Laboratory data

[measured] (MgCO3)4Mg(OH)2(H2O)8 (at 589 nm, middle principal value): refractive index = 1.521